Task: give the experimental result for Sr3ZnTa2O9 (complex perovskite, at microwave frequency).
Answer: static permittivity 28

Q: What static permittivity has been measured for BiNb0.4Ta0.6O4 (ceramic, microwave frequency)?
A: 44.

Task: give the experimental result for Ca4.18Co0.82Nb2TiO12 (ceramic, microwave frequency (about 4 GHz)).
Answer: static permittivity 37

Task: give the experimental result for K2SeO4 (at 1 kHz, along a, 298 K).
Answer: static permittivity 5.9